{"formula": "Ge3N4 (Fd-3m, γ, spinel)", "source": "measured", "density [g/cm³]": 6.57}
{"formula": "Sr (specific gravity, water at 0 C = 1)", "source": "measured", "density [g/cm³]": 2.54}
{"formula": "Mg2SiO4 (olivine)", "source": "measured", "density [g/cm³]": 3.22}
{"formula": "RbMnCl3(H2O)2 (Pcca, α, 293 K)", "source": "measured", "density [g/cm³]": 2.6}
{"formula": "CaWO4", "source": "measured", "density [g/cm³]": 6.01}
{"formula": "Tb2PbS4 (cubic)", "source": "measured", "density [g/cm³]": 7.059}
{"formula": "Pt7Cu (Fm-3m, kitagohaite, Ca7Ge type)", "source": "measured", "density [g/cm³]": 19.958}
{"formula": "NaAl3(PO4)2(OH)4 (P21/c, brazilianite)", "source": "measured", "density [g/cm³]": 2.983}